Reported measurements

[measured] Ba(PO3)2 (amorphous, glass, below glass transition, heated at 5 K/min): linear thermal expansion coefficient = 14.2 10⁻⁶/K
[measured] Sb (polycrystal, cast, specific gravity 6.88, 183 K): linear thermal expansion coefficient = 9.13 10⁻⁶/K
[measured] Pt (293 K): linear thermal expansion coefficient = 8.88 10⁻⁶/K
[measured] Pu (α, monoclinic, along principal axis 3, perpendicular to b and axis 1, 294 to 377 K): linear thermal expansion coefficient = 28 10⁻⁶/K
[measured] Ce (8 K): linear thermal expansion coefficient = -6.8 10⁻⁶/K
[measured] Y0.8Ca0.2Cr0.85Ni0.15O3 (ceramic, oxygen nonstoichiometric): linear thermal expansion coefficient = 11.5 10⁻⁶/K
[measured] BeO (along c, 301 to 525 K): linear thermal expansion coefficient = 6.3 10⁻⁶/K
[measured] InP: linear thermal expansion coefficient = 4.56 10⁻⁶/K
[measured] Al2O3 (298 K): linear thermal expansion coefficient = 6.3 10⁻⁶/K
[measured] PbTiO3 (average linear, anisotropic material, 373 to 873 K): linear thermal expansion coefficient = -5.4 10⁻⁶/K
[measured] SrTiO3 (cubic perovskite): linear thermal expansion coefficient = 9 10⁻⁶/K
[measured] Cd (298 K): linear thermal expansion coefficient = 30.6 10⁻⁶/K
[measured] RbCl (Fm-3m, NaCl structure, 298 K): linear thermal expansion coefficient = 38.13 10⁻⁶/K
[measured] LiYF4 (along c, 100 K): linear thermal expansion coefficient = 3.18 10⁻⁶/K
[measured] Si3N4 (ceramic, hot-pressed, 1473 K): linear thermal expansion coefficient = 3.2 10⁻⁶/K
[measured] Ge (Fd-3m, diamond): linear thermal expansion coefficient = 5.57 10⁻⁶/K